Values from experiment

As measured, SiO2 (tridymite, 298.15 K) is found to have a standard entropy of 10.483 cal/(mol K). As measured, MgCl2(H2O)6 (298 K) is found to have a standard entropy of 87.5 cal/(mol K).